## NpC0.91 (Fm-3m, powder, NaCl type, approximate)
Experimental results
Néel temperature: 280 K

## TbCoO3
Experimental results
Néel temperature: 3.31 K

## CoO
Experimental results
Néel temperature: 292 K

## NiO (fcc)
Experimental results
Néel temperature: 515 K

## GdAlO3 (ceramic, perovskite)
Experimental results
Néel temperature: 3.8 K

## FeSO4
Experimental results
Néel temperature: 21 K

## TbNbO4
Experimental results
Néel temperature: 1.82 K

## CePt2
Experimental results
Néel temperature: 1.7 K

## CeRhGe
Experimental results
Néel temperature: 9.3 K

## UNiGe2 (Cmcm, polycrystal, CeNiSi2 type, sample contains secondary phase, probably UNi2Ge2)
Experimental results
Néel temperature: 45 K

## V0.1Cr0.9B2
Experimental results
Néel temperature: 48 K

## YFeO3 (weak ferromagnet (canted antiferromagnet))
Experimental results
Néel temperature: 648 K